Laboratory data

In the laboratory, Li2SnSe3 (monoclinic) shows a unit cell of a = 12.522 Å, b = 7.214 Å, c = 7.769 Å.
In the laboratory, Tl2Ba2CaCu2O8 (tetragonal Tl-2212) shows a unit cell of a = 3.86 Å, c = 29.39 Å.
According to lab measurements, Co2TiAl (298 K) has a unit cell of a = 5.848 Å.
According to lab measurements, K2Sr9Nb20O60 (tetragonal potassium tungsten bronze) has a unit cell of a = 12.414 Å, c = 7.832 Å.
In the laboratory, Tb2Fe17N3 shows a unit cell of a = 8.66 Å, c = 12.66 Å.
In the laboratory, NaTl (Fd-3m, NaTl type) shows a unit cell of a = 7.47 Å.
In the laboratory, WO3 (γ, commercial sample) shows a unit cell of a = 7.33 Å, b = 7.56 Å, c = 7.73 Å.
In the laboratory, MoB2 (P6/mmm, C32) shows a unit cell of a = 3.05 Å, c = 3.11 Å.
In the laboratory, Au (100 K) shows a unit cell of a = 4.067 Å.
In the laboratory, Ti3CuN (tetragonal) shows a unit cell of a = 11.197 Å, c = 3.022 Å.
In the laboratory, Mn4N (ε, face-centered cubic) shows a unit cell of a = 3.86 Å.
In the laboratory, GeSe2 (GeSe2(h), GeS2(h) type) shows a unit cell of a = 7.037 Å.
In the laboratory, Rb2NaCrCl6 (cubic) shows a unit cell of a = 10.1 Å.
In the laboratory, Pu (β, monoclinic, I2/m cell setting, 463 K) shows a unit cell of a = 9.284 Å, b = 10.463 Å, c = 7.859 Å.
According to lab measurements, BaFe12O19 (P63/mmc, magnetoplumbite, along c) has a unit cell of c = 23.22 Å.
In the laboratory, NaBaPO4(H2O)9 (nabaphite) shows a unit cell of a = 10.711 Å.
According to lab measurements, Cd (293 K) has a unit cell of a = 2.979 Å, c = 5.617 Å.
According to lab measurements, Nb3Os (Pm-3n, A15) has a unit cell of a = 5.135 Å.
According to lab measurements, NbH0.9 (cubic) has a unit cell of a = 3.445 Å.
According to lab measurements, Cu5FeS4 (high bornite, cubic) has a unit cell of a = 5.5 Å.
According to lab measurements, K0.9Mo6O17 (P-3, trigonal) has a unit cell of a = 5.538 Å, c = 13.656 Å.
In the laboratory, NaAlO2 (R-3m, α-NaFeO2 type, high-pressure form, synthesised at 110 kbar and 900 C) shows a unit cell of a = 2.868 Å, c = 15.88 Å.
According to lab measurements, Eu4As2Se (I-43d, anti-Th3P4 type) has a unit cell of a = 9.289 Å.
In the laboratory, BaTi3Nb4O17 (powder) shows a unit cell of a = 6.639 Å, b = 8.957 Å, c = 21.145 Å.